compound, source, Vickers hardness [GPa]
"BeO (P63mc, ceramic, wurtzite, 99.5% purity)", experimental, 11.768
"Si3N4 (ceramic, hot pressed, yttria-doped, loads 50-640 N)", experimental, 12.2
"LaB6 (polycrystal, load 24.5 N, 1900 K)", experimental, 3.6
Al2O3 (ceramic), experimental, 21.9
InAs (polycrystal), experimental, 3.5
"SiC (F-43m, β)", experimental, 25.5
"Pt75P25 (amorphous, 293 K)", experimental, 3.37
"Al2O3 (corundum, abrasive)", experimental, 17
"KH2PO4 ((001) face, tetragonal, 0.1 N load, indenter diagonal 45 deg from [100], softest direction, 298 K)", experimental, 1.66
"Al (polycrystal, 20 g load, high-purity, rapidly solidified ribbon series)", experimental, 0.22
"Al2O3 (ceramic, 99.997% pure, coarse grain (≥20 µm))", experimental, 15
"NaF (Fm-3m, NaCl structure, 298 K)", experimental, 0.626
"SiC (ceramic, hot pressed 2100 C with 0.83 wt% Al additive, mostly 6H)", experimental, 23.5
"TiC0.98 (Fm-3m, B1 (NaCl), prepared by arc melting, 300 K)", experimental, 27.7
"Al (HV5, 99.8% purity, after 10 dilatometer heating cycles)", experimental, 0.164
"Bi0.5Sb1.5Te3 (polycrystal, spark plasma sintered, grain size about 0.5 um)", experimental, 0.82
TiB2 (ceramic), experimental, 33.5
"Ti2AlC (polycrystal, combustion synthesis with pseudo hot-isostatic pressing, 298 K)", experimental, 4.7
Tl, experimental, 0.009
"GaP (F-43m, zincblende)", experimental, 7.2
"SrHfO3 (ceramic, orthorhombic perovskite, 91% dense, 1 kg load, 298 K)", experimental, 9.3
"Ti55C45 (Fm-3m, ceramic, NaCl type, spark plasma sintered, 28 nm grains)", experimental, 32.2
"YReB4 (Pbam, load 0.49 N, 298 K)", experimental, 34.25
"GaN (load 2 N, 298 K)", experimental, 12